Reported measurements

MgO (Fm-3m, periclase, Hill average from single-crystal moduli, 298 K) by measurement -> shear modulus 130.8 GPa
CaFeSi2O6 (hedenbergite) by measurement -> shear modulus 61 GPa
Mg2.21Fe0.57Ca0.30Al1.80Cr0.12Si3O12 (garnet, 298 K) by measurement -> shear modulus 92.6 GPa
CaCO3 (R-3c, calcite) by measurement -> shear modulus 30.6 GPa
SiC (α) by measurement -> shear modulus 197 GPa
ZnO (P63mc, wurtzite, Hill average from single-crystal constants, 298 K) by measurement -> shear modulus 46.3 GPa
Sm0.91Y0.09S (Fm-3m, NaCl type, along [100]) by measurement -> shear modulus 28 GPa
TiO2 (P42/mnm, rutile) by measurement -> shear modulus 115 GPa
V (Im-3m, bcc) by measurement -> shear modulus 46.5 GPa
Al2O3 (R-3c, sapphire (corundum), isotropic average, 298 K) by measurement -> shear modulus 162.5 GPa
Ni (polycrystal, soft, 293 K) by measurement -> shear modulus 76 GPa
Ni (99.7% purity, 1073 K) by measurement -> shear modulus 58.84 GPa